The accepted value for the band gap of Hg₃S₂Cl₂ is approximately 2.56 eV. For Hg₃Se₂Br₂, Eg = 2.22 eV.